Experimental results

CoF3 (298 K) was studied experimentally, and its formation enthalpy equals -790 kJ/mol.

Zn3As2 (tetragonal, 298 K) was studied experimentally, and its formation enthalpy equals -134.7 kJ/mol.

As measured, HgI2 (red form, 298 K) is found to have a formation enthalpy of -105.44 kJ/mol.

CaC2 (298 K) was studied experimentally, and its formation enthalpy equals -59.8 kJ/mol.

As measured, KVO3 (orthorhombic) is found to have a formation enthalpy of -1170 kJ/mol.

As measured, Cu3TlS2 (298 K) is found to have a formation enthalpy of -145.8 kJ/mol.

As measured, CuTlSe2 (298 K) is found to have a formation enthalpy of -97.91 kJ/mol.

As measured, Na2TeO3 is found to have a formation enthalpy of -1003 kJ/mol.

MnS (cubic, 298 K) was studied experimentally, and its formation enthalpy equals -214.2 kJ/mol.

CaAl2Si2O7(OH)2(H2O) (lawsonite, 298 K) was studied experimentally, and its formation enthalpy equals -4869.1 kJ/mol.

As measured, ZnAs2 (298.15 K) is found to have a formation enthalpy of -41.8 kJ/mol.

BaS (298 K) was studied experimentally, and its formation enthalpy equals -443.5 kJ/mol.